According to lab measurements, Fe (α (bcc), approximate, interstitial diffusion, for C) has an activation energy of diffusion of 85 kJ/mol. In the laboratory, Mo0.18Ni0.82 (polycrystal, for Mo, 1223 to 1623 K) shows an activation energy of diffusion of 218.6 kJ/mol. According to lab measurements, Fe (γ, for S, 1473 to 1623 K) has an activation energy of diffusion of 223 kJ/mol. According to lab measurements, Fe71.4Co28.6 (polycrystal, bcc, ferromagnetic, for Co, 903 to 1083 K) has an activation energy of diffusion of 198 kJ/mol. According to lab measurements, Ag (for In, 885 to 1210 K) has an activation energy of diffusion of 170 kJ/mol. In the laboratory, Zn (for Cu, 611 to 688 K) shows an activation energy of diffusion of 125.27 kJ/mol. According to lab measurements, WSi2 (bulk of silicide layer, solid W-Si contact in vacuum, for Si, 1473 to 1623 K) has an activation energy of diffusion of 88 kJ/mol. According to lab measurements, Al (Fm-3m, fcc, for Al) has an activation energy of diffusion of 127.2 kJ/mol. According to lab measurements, Fe (Im-3m, bcc, for C) has an activation energy of diffusion of 87 kJ/mol. In the laboratory, CsCl (for Cl, 550 to 730 K) shows an activation energy of diffusion of 122 kJ/mol. According to lab measurements, Ni (polycrystal, for Fe, 1298 to 1548 K) has an activation energy of diffusion of 293.3 kJ/mol. According to lab measurements, CdO (for O, 903 to 1128 K) has an activation energy of diffusion of 384.6 kJ/mol. In the laboratory, SiO2 (amorphous, molecular oxygen diffusion, for O2) shows an activation energy of diffusion of 113 kJ/mol. In the laboratory, Zn (for Hg, along c, 533 to 686 K) shows an activation energy of diffusion of 82.5 kJ/mol. According to lab measurements, Ti (β, bcc, high-temperature term of two-exponential fit, for Ti) has an activation energy of diffusion of 251 kJ/mol. In the laboratory, KCl (for Ce, 770 to 970 K) shows an activation energy of diffusion of 100 kJ/mol. According to lab measurements, In (for In, in the basal plane, 320 to 420 K) has an activation energy of diffusion of 78.2 kJ/mol. According to lab measurements, Cu0.56Zn0.44 (β brass, for Cu, 913 to 1143 K) has an activation energy of diffusion of 105 kJ/mol. According to lab measurements, Nb0.03U0.97 (γ, intrinsic diffusion in alloy, for U, 966 to 1298 K) has an activation energy of diffusion of 124.9 kJ/mol. According to lab measurements, SiO2 (amorphous, molecular water, approximate apparent value below 200 C, via diffusion-reaction model, for H2O, 363 to 473 K) has an activation energy of diffusion of 30 kJ/mol. In the laboratory, Bi (for Bi, along c, 483 to 543 K) shows an activation energy of diffusion of 130 kJ/mol. According to lab measurements, Ti (polycrystal, β, for Mo, 1373 to 1833 K) has an activation energy of diffusion of 214.8 kJ/mol. In the laboratory, U (for Ni, 1060 to 1312 K) shows an activation energy of diffusion of 65.57 kJ/mol. In the laboratory, Fe0.703Ni0.297 (polycrystal, for Ni, 1258 to 1578 K) shows an activation energy of diffusion of 291.9 kJ/mol. According to lab measurements, Fe0.6602Mn0.3398 (polycrystal, for Mn, 983 to 1573 K) has an activation energy of diffusion of 242 kJ/mol. According to lab measurements, Fe (Fm-3m, austenite, for C) has an activation energy of diffusion of 131 kJ/mol. In the laboratory, Fe (γ (fcc), interstitial diffusion, for N) shows an activation energy of diffusion of 168 kJ/mol. According to lab measurements, Mo0.16Ni0.84 (polycrystal, for Ni, 1273 to 1623 K) has an activation energy of diffusion of 218.6 kJ/mol. According to lab measurements, Pd (Fm-3m, fcc, for H) has an activation energy of diffusion of 23.9 kJ/mol. In the laboratory, Co (Fm-3m, fcc, for C) shows an activation energy of diffusion of 159 kJ/mol. In the laboratory, SiO2 (amorphous, for Kr) shows an activation energy of diffusion of 173 kJ/mol. According to lab measurements, Mg (for Mg) has an activation energy of diffusion of 136 kJ/mol.